| Compound | Band gap (eV) |
|---|---|
| NaInSnS₄ | 2.4 |
| Mn0.5Cd0.5S | 2.24 |